Experimental results

Experiment gives BiSeBr (E parallel to c, along c) an optical gap of 1.5 eV.